Measured properties

InP (highest experimental value, Hall, 300 K) by measurement -> hole mobility 150 cm²/(V s)
Se (amorphous, red amorphous) by measurement -> hole mobility 0.13 cm²/(V s)
SnS (polycrystal, undoped, 300 K) by measurement -> hole mobility 6 cm²/(V s)
Ge (pure, intrinsic, 300 K) by measurement -> hole mobility 1900 cm²/(V s)
PbS (impurity-free, nondegenerate, Hall, 300 K) by measurement -> hole mobility 500 cm²/(V s)
C (film, diamond, homoepitaxial film, highest value reported) by measurement -> hole mobility 850 cm²/(V s)
ZnS (F-43m, β, zincblende) by measurement -> hole mobility 10 cm²/(V s)
Sn (Fd-3m, α (grey tin), from measured T^-3/2 law, 298 K) by measurement -> hole mobility 1780 cm²/(V s)
GaAs (1e+18 carriers per cm³, p-type, approximate, 298 K) by measurement -> hole mobility 150 cm²/(V s)
C (Fd-3m, film, diamond, homoepitaxial, B-doped, [B] = 6e17 cm-3, 170 K) by measurement -> hole mobility 3370 cm²/(V s)
Si (Fd-3m, diamond, high purity, 300 K) by measurement -> hole mobility 480 cm²/(V s)
SnTe by measurement -> hole mobility 50 cm²/(V s)
Mg2Ge (lightly doped, 300 K) by measurement -> hole mobility 110 cm²/(V s)
MnO (Fm-3m, NaCl type, p-type, approximate, hopping conduction, 298 K) by measurement -> hole mobility 3e-05 cm²/(V s)
CuInSe2 (tetragonal) by measurement -> hole mobility 20 cm²/(V s)
Si (approximate, 298 K) by measurement -> hole mobility 400 cm²/(V s)
RhAs3 (Im-3, 1e+19 carriers per cm³, skutterudite, p-type, 298 K) by measurement -> hole mobility 2368 cm²/(V s)
AlSb (relatively pure samples, Hall, 300 K) by measurement -> hole mobility 420 cm²/(V s)
GaAs (low field, intrinsic or lightly doped, 300 K) by measurement -> hole mobility 400 cm²/(V s)
MoS2 (1.6e+17 carriers per cm³, p-type synthetic crystal, in the basal plane, Hall) by measurement -> hole mobility 20 cm²/(V s)
PbTe by measurement -> hole mobility 600 cm²/(V s)
YBa2Cu3O6.9 (1.1e+22 carriers per cm³, optimally doped, in the basal plane, Hall, 300 K) by measurement -> hole mobility 3.2 cm²/(V s)
Bi2Te3 (rhombohedral) by measurement -> hole mobility 500 cm²/(V s)
Ru0.5Pd0.5Sb3 (1.2e+20 carriers per cm³, 298 K) by measurement -> hole mobility 35 cm²/(V s)
PbTe (Fm-3m, cubic, 77 K) by measurement -> hole mobility 21600 cm²/(V s)
Si (Fd-3m, diamond, pure, 300 K) by measurement -> hole mobility 480 cm²/(V s)
C (Fd-3m, diamond, lightly doped, 298 K) by measurement -> hole mobility 1800 cm²/(V s)
GaAs (film, 2.6e+19 carriers per cm³, p-type, carbon-doped, Hall, 300 K) by measurement -> hole mobility 88 cm²/(V s)
I (perpendicular to the ac plane, photogenerated holes, along b, drift) by measurement -> hole mobility 0.7 cm²/(V s)
Ge (doped, doping level misprinted in source, 298 K) by measurement -> hole mobility 1800 cm²/(V s)
CdP4 by measurement -> hole mobility 600 cm²/(V s)
Bi0.96Pb0.04CuSe0.95Te0.05O (polycrystal, 1.8e+20 carriers per cm³, Hall, 300 K) by measurement -> hole mobility 8.6 cm²/(V s)